Reported measurements

In the laboratory, Pd80Ge20 (amorphous, for Ge-Pd) shows a bond length of 2.53 Å.

According to lab measurements, KHSeO4 (Se-OH, O is H donor and metal-coordinated, for Se-O) has a bond length of 1.724 Å.

In the laboratory, ZrBeSi (filled NiAs type, for Si-Be) shows a bond length of 2.14 Å.

According to lab measurements, MnAl6 (Cmcm, oC28, for Al-Al) has a bond length of 2.57 Å.